Experimental results

Ag3AsS3 (at 1060 nm, in the basal plane, 293 K) by measurement -> refractive index 2.82
Al2O3 (film, at 248 nm) by measurement -> refractive index 1.72
GaSb (high-frequency optical limit) by measurement -> refractive index 3.8
Be3Al2Si6O18 (at 589 nm, beryl, in the basal plane) by measurement -> refractive index 1.5894
CaPt(CN)4(H2O)5 (at 589 nm, greatest principal value, 298 K) by measurement -> refractive index 1.767
AgCN (R3m, at 589 nm, trigonal, in the basal plane) by measurement -> refractive index 1.685
Ca2(CO3)F2 (Pbcn, at 589 nm, brenkite, middle principal value) by measurement -> refractive index 1.59
(NH4)2Ru(NO)(OH)Cl4 (greatest principal value) by measurement -> refractive index 1.798
K2Ca(CO3)2 (at 589 nm, fairchildite, along c) by measurement -> refractive index 1.48
LiNbO3 (at 632.8 nm, 3m, congruent Li/Nb=0.972, in the basal plane) by measurement -> refractive index 2.2909
Al6Si2O13 (at 589 nm, 3/2 mullite, least principal value) by measurement -> refractive index 1.642
KNbO3 (at 532 nm, least principal value) by measurement -> refractive index 2.199